compound & method & unit cell \\
\hline
Nd0.5U0.5O2.084 (powder, UO2 type, nominal composition, heated in air at 1000 C) & experiment & a = 5.445 Å \\
NaMg(SO4)F(H2O)2 (uklonskovite) & experiment & a = 7.202 Å, b = 7.214 Å, c = 5.734 Å \\
FeSe (polycrystal, orthorhombic Cmma, 7 K) & experiment & a = 5.325 Å, b = 5.309 Å, c = 5.479 Å \\
Gd2O2SO4 (powder, orthorhombic) & experiment & b = 4.058 Å \\